Experimental results

ZnO (film, 9e+20 carriers per cm³, Al-doped, cathodic arc film) by measurement -> electron mobility 7.2 cm²/(V s)
SiC (film, 2e+17 carriers per cm³, 6H, n-type, undoped epitaxial layer, 298 K) by measurement -> electron mobility 240 cm²/(V s)
GdB4 (ceramic, 8e+21 carriers per cm³, metallic, single-band analysis, corrected for porosity, Hall, 293 K) by measurement -> electron mobility 27 cm²/(V s)
SiC (F-43m, zincblende, 298 K) by measurement -> electron mobility 950 cm²/(V s)
Ga2O3 (film, β, Si-doped n-type, approximate, LPCVD film on off-axis c-sapphire, 298 K) by measurement -> electron mobility 110 cm²/(V s)
ZnO (film, 3.1e+17 carriers per cm³, n-type, c-axis-oriented epitaxial film on sapphire, in the basal plane, Hall, 80 K) by measurement -> electron mobility 3.36 cm²/(V s)
InSb (4.7e+15 carriers per cm³, n-type, ohmic (low field), 77 K) by measurement -> electron mobility 180000 cm²/(V s)
PbS (intrinsic, 298 K) by measurement -> electron mobility 550 cm²/(V s)
SnO2 (300 K) by measurement -> electron mobility 100 cm²/(V s)
BP (zincblende, approximate, 300 K) by measurement -> electron mobility 40 cm²/(V s)
Ba8.01Ga16.61Si28.93 (3.2e+21 carriers per cm³, type I clathrate, 298 K) by measurement -> electron mobility 3.55 cm²/(V s)
Ba7.98Ga15.64Cu0.15Sn30.24 (I-43m, 4.5e+19 carriers per cm³, type-VIII clathrate, n-type, Sn flux, Hall, 300 K) by measurement -> electron mobility 60.4 cm²/(V s)